Mg2Pb | lab-measured | Young's modulus 68 GPa
Au (373 K) | lab-measured | Young's modulus 76 GPa